{"formula": "Gd2Zr2O7 (ceramic, 1373 K)", "source": "experimental", "thermal conductivity [W/(m K)]": 0.98}
{"formula": "Al", "source": "experimental", "thermal conductivity [W/(m K)]": 234}
{"formula": "Pb (commercial purity (chemical lead))", "source": "experimental", "thermal conductivity [W/(m K)]": 34.6}
{"formula": "UO2 (typical value, 373.2 K)", "source": "experimental", "thermal conductivity [W/(m K)]": 7.5}
{"formula": "PbSe (Fm-3m, rock salt, lattice part, 298 K)", "source": "experimental", "thermal conductivity [W/(m K)]": 2.64}
{"formula": "Ag0.809In0.142Cd0.049 (298 K)", "source": "experimental", "thermal conductivity [W/(m K)]": 55}
{"formula": "Ag", "source": "experimental", "thermal conductivity [W/(m K)]": 405}
{"formula": "Al2O3 (ruby, Cr-doped laser rod)", "source": "experimental", "thermal conductivity [W/(m K)]": 42}